Values from experiment

composition, source, static permittivity
"SnO2 (cassiterite, at 400 MHz)", lab-measured, 12.7